{"formula": "In (bulk)", "source": "experimental", "superconducting temperature [K]": 3.407}
{"formula": "Nb0.85Zr0.15 (bcc, approximate value, near bcc phase boundary)", "source": "experimental", "superconducting temperature [K]": 11}
{"formula": "Er4.3Rh6Sn18.7 (phase II, re-entrant superconductor, x approximately 0.3)", "source": "experimental", "superconducting temperature [K]": 1.24}
{"formula": "Be (film, thin film, approximate, depends on deposition temperature)", "source": "experimental", "superconducting temperature [K]": 8.4}
{"formula": "NbN1.021 (Fm-3m, polycrystal, delta, B1 (rock-salt), sintered from powder, transition width 0.5 K)", "source": "experimental", "superconducting temperature [K]": 9.7}
{"formula": "YBa2Cu3O7 (oxygen content 7-delta)", "source": "experimental", "superconducting temperature [K]": 89}
{"formula": "Bi2.11Sr1.89CuO6 (argon annealed)", "source": "experimental", "superconducting temperature [K]": 8.5}
{"formula": "TlBa2Ca2Cu3O9 (P4/mmm, Tl-1223)", "source": "experimental", "superconducting temperature [K]": 110}
{"formula": "YBa2Cu3O7 (film, PLD film on LaAlO3)", "source": "experimental", "superconducting temperature [K]": 91}
{"formula": "Be (fixed-point device reference value)", "source": "experimental", "superconducting temperature [K]": 0.021}
{"formula": "HgBa2Ca3Cu4O10 (Hg-1234, onset, annealed in oxygen flow, underdoped, unspecified excess oxygen)", "source": "experimental", "superconducting temperature [K]": 119}
{"formula": "LaGe2 (orthorhombic, distorted)", "source": "experimental", "superconducting temperature [K]": 1.49}
{"formula": "EuFe2(As0.79P0.21)2", "source": "experimental", "superconducting temperature [K]": 24}
{"formula": "YBa2Cu3O7 (oxygen content 7-x)", "source": "experimental", "superconducting temperature [K]": 89}
{"formula": "TiN (Fm-3m, rock salt)", "source": "experimental", "superconducting temperature [K]": 4.2}
{"formula": "MgB2 (sintered above 900 C)", "source": "experimental", "superconducting temperature [K]": 40}